Measured properties

By experiment, one obtains for Zn3In2S6 (hexagonal) an optical gap of 2.8 eV.
By experiment, one obtains for Cs3Bi2I6Br3 an optical gap of 2.05 eV.
Measurements on WO3 (amorphous, film, electrodeposited for 500 s, direct-allowed Tauc exponent, UV-Vis Tauc plot) yield an optical gap of 3.19 eV.
Measurements on As2S3 (amorphous, Tauc gap, approximate, optical absorption, 298 K) yield an optical gap of 2.4 eV.
By experiment, one obtains for RuAs2 (powder, approximate, diffuse reflectance, 295 K) an optical gap of 0.8 eV.
Measurements on TiO2 (I41/amd, film, anatase, undoped, sputtered) yield an optical gap of 3.2 eV.
By experiment, one obtains for CuInSe2 (film, Cu-rich film, optical transmission) an optical gap of 0.99 eV.
By experiment, one obtains for CuGaO2 (direct absorption edge, at F and L points) an optical gap of 3.6 eV.
By experiment, one obtains for Si (amorphous, film, hydrogenated a-Si:H) an optical gap of 1.7 eV.
By experiment, one obtains for LaVO3 (perovskite, approximate value) an optical gap of 1.0 eV.
Measurements on BiCuSe0.94Te0.06O (polycrystal, optical absorption, 298 K) yield an optical gap of 0.76 eV.
Measurements on TiO2 (I41/amd, film, anatase, annealed at 800 C) yield an optical gap of 3.22 eV.